Reported measurements

In the laboratory, TiO (Fm-3m, NaCl type, maximum, vacancies reduced by high-pressure annealing) shows a superconducting temperature of 2.3 K. In the laboratory, La shows a superconducting temperature of 4.9 K. According to lab measurements, Ir2Y has a superconducting temperature of 1.6 K. According to lab measurements, ZrIrSi (Pnma, Co2Si type, oP12) has a superconducting temperature of 2 K. In the laboratory, Nb0.5Hf0.5 (Im-3m, polycrystal, bcc, cold-worked) shows a superconducting temperature of 7.2 K. In the laboratory, TlBa2CaCu2O6.5 (Tl1212, onset) shows a superconducting temperature of 85 K. According to lab measurements, NbN (film, least disordered film of series) has a superconducting temperature of 16 K. In the laboratory, CNb (Fm-3m, B1) shows a superconducting temperature of 10 K.